Laboratory data

compound	density (measured) [g/cm³]
Ca5(PO4)3F (fluorapatite)	3.2